NaBe4SbO7 (P63mc, E9_2 type) was studied experimentally, and its unit cell equals a = 5.43 Å, c = 8.85 Å. As measured, PtAl2 (cubic) is found to have a unit cell of a = 5.922 Å. As measured, Pb3(SeO3)Cl4(H2O) (orlandiite) is found to have a unit cell of b = 8.43 Å. As measured, ZnTe (bulk) is found to have a unit cell of a = 6.1 Å. As measured, Zr3Hg (Pm-3n, β-W type) is found to have a unit cell of a = 5.558 Å. ThOSe (P4/nmm, PbFCl type) was studied experimentally, and its unit cell equals a = 4.038 Å, c = 7.019 Å. Cs0.7Ti1.825O4 (powder, lepidocrocite-related layer structure, body-centered orthorhombic) was studied experimentally, and its unit cell equals a = 3.837 Å, b = 17.198 Å, c = 2.96 Å. Mg (P63/mmc, hcp) was studied experimentally, and its unit cell equals a = 3.208 Å, c = 5.209 Å. As measured, LiCd (Fd-3m, NaTl type) is found to have a unit cell of a = 6.69 Å. As measured, Tb2O3 (B-type) is found to have a unit cell of a = 14.04 Å, b = 3.541 Å, c = 8.725 Å. As measured, ThSe2 (PbCl2 type, Pmnb setting) is found to have a unit cell of c = 9.064 Å. As measured, Ni3Si (β3, monoclinic) is found to have a unit cell of a = 7.04 Å, b = 6.26 Å, c = 5.08 Å. GdBa2Cu3O7 (film, oxygen content 7-delta) was studied experimentally, and its unit cell equals a = 3.835 Å, b = 3.895 Å, c = 11.699 Å. As measured, Fe7W6 (R-3m, μ) is found to have a unit cell of a = 4.755 Å, c = 25.83 Å. Sm3Sb4S9 (orthorhombic) was studied experimentally, and its unit cell equals a = 17.1 Å, b = 24.68 Å, c = 4.02 Å. As measured, K6BAl4Si6O20(OH)4Cl (P-421c, kalborsite) is found to have a unit cell of a = 9.851 Å, c = 13.06 Å. As measured, BiFeO3 (powder, 10 h milled and sintered, in multiphase mixture) is found to have a unit cell of a = 5.577 Å, c = 13.864 Å. Co2P (oP12) was studied experimentally, and its unit cell equals a = 5.67 Å. As measured, Pb2ScSbO6 (Fm-3m, double perovskite) is found to have a unit cell of a = 8.105 Å. Co2CrAl (polycrystal, B2, not annealed; doubled cell, as for L2_1) was studied experimentally, and its unit cell equals a = 5.727 Å. As measured, Ca3Fe2(OH)12 (cubic, hydrogarnet type, purity of preparation doubted, possible silica) is found to have a unit cell of a = 12.76 Å. As measured, LiBH4 (P63mc, hexagonal, 408 K) is found to have a unit cell of a = 4.276 Å, c = 6.948 Å. As measured, Mg2Al4Si5O18 (low cordierite, hydrous, about 0.56 H2O and minor alkalis in channels) is found to have a unit cell of a = 17.079 Å, b = 9.73 Å, c = 9.356 Å. BaMn0.33Ti0.67O2.84 (P63/mmc, 6H, prepared in vacuum, oxygen-deficient) was studied experimentally, and its unit cell equals a = 5.61 Å, c = 13.8 Å. As measured, LiNi0.598Co0.098Mn0.3Zr0.002Ti0.002O2 (R-3m, powder, α-NaFeO2 type, 2.46% Li/Ni site mixing) is found to have a unit cell of a = 2.874 Å, c = 14.235 Å. ThC2 (monoclinic, slightly carbon-deficient ThC2-x) was studied experimentally, and its unit cell equals b = 4.24 Å. CaCO3 (aragonite) was studied experimentally, and its unit cell equals a = 5.72 Å, b = 7.94 Å, c = 4.94 Å. As measured, SrK2Nb5O14F (tetragonal bronze) is found to have a unit cell of a = 12.594 Å, c = 3.945 Å. As measured, Na2CdGe2S6 (monoclinic) is found to have a unit cell of a = 7.304 Å. As measured, Ga3As4S3Se6 (monoclinic) is found to have a unit cell of a = 16.4 Å, b = 8.46 Å, c = 9.01 Å. MgTm (Pm-3m, CsCl type, 298 K) was studied experimentally, and its unit cell equals a = 3.744 Å. As measured, Cr3C2 is found to have a unit cell of a = 5.527 Å, b = 11.488 Å, c = 2.829 Å.